Experimental results

Q: What formation enthalpy has been measured for Cd3Mg (298 K)?
A: -20.8 kJ/mol.